## K2CrO4 (hexagonal)
Experimental results
melting point: 975 °C

## Pd5Si (congruent, approximate)
Experimental results
melting point: 837 °C